Reported measurements

By experiment, one obtains for GaP (edge taken at absorption coefficient 10 cm-1, optical absorption edge, 300 K) an optical gap of 2.2 eV.

Measurements on CdTe (film, cubic, as-deposited, 50 ppm I in bath, optical absorption, 298 K) yield an optical gap of 1.5 eV.

Measurements on CdTe (film, cubic, CdCl2 treated (CCT), 200 ppm I in bath, optical absorption, 298 K) yield an optical gap of 1.5 eV.

Measurements on Cu3N (film) yield an optical gap of 2.0 eV.

Measurements on SnO2 (1e+18 carriers per cm³, direct, n-type) yield an optical gap of 4.0 eV.

By experiment, one obtains for V2O5 (direct, diffuse reflectance, 298 K) an optical gap of 2.3 eV.

By experiment, one obtains for Sn3Se5Cl2 (reflection spectra) an optical gap of 1.5 eV.

Measurements on SiC (P63mc, 6H, from absorption edge, optical transmission, 298 K) yield an optical gap of 3.0 eV.

By experiment, one obtains for WO3 (amorphous, film, CVD film as-deposited, unchanged by 400 C anneal, indirect allowed, UV-VIS spectrophotometry) an optical gap of 3.1 eV.

Measurements on CdS (film, annealed at 400 °C) yield an optical gap of 2.4 eV.

By experiment, one obtains for P (monolayer, black phosphorus, PL peak, exciton emission, on SiO2/Si, photoluminescence, 263 K) an optical gap of 1.8 eV.

Measurements on SnS2 (film) yield an optical gap of 2.2 eV.